Measured properties

formula & method & isomer shift [mm/s] \\
\hline
FeS2 (Pnnm, marcasite, relative to metallic iron, for Fe, 300 K) & experiment & 0.27 \\
Fe2O3 (γ, against Cr; A site, for Fe, 300 K) & experiment & 0.33 \\
Fe2O3 (γ, against bcc Fe; B site, for Fe, 300 K) & experiment & 0.4 \\
Co2HfSn (relative to BaSnO3 source at room temperature, for Sn, 468 K) & experiment & 1.3 \\
Cu (dilute 57Fe impurity in host metal, relative to metallic iron, for Fe, 298 K) & experiment & 0.23 \\
Ti0.869Fe0.131 (powder, β, against Co-57 in stainless steel source at 900 C, for Fe, 1173 K) & experiment & 0.06 \\
NH4SnBr3(H2O) (relative to BaSnO3 source at room temperature, for Sn, 80 K) & experiment & 3.9 \\
FeCl3(H2O)6 (against metallic iron, for Fe, 298 K) & experiment & 0.44 \\
(Y0.85Ca0.15)(SrBa)Cu2.49Fe0.01(BO3)0.50O5.50 (P4/mmm, polycrystal, vs metallic Fe at RT; species I, Fe with B near neighbour, for Fe, 298 K) & experiment & 0.18 \\
K2OsCl5N (189Os 69.6 keV transition, relative to 189Ir metal source, for Os) & experiment & 0.006 \\
ZnFeF5(H2O)2 (Fe3+ site, relative to metallic iron at RT, for Fe, 300 K) & experiment & 0.44 \\
FeB (alpha, relative to Fe metal, for Fe, 4.2 K) & experiment & 0.35 \\